As measured, Ga0.47In0.53As (film, low temperature) is found to have a zone-centre LO phonon of 32 meV.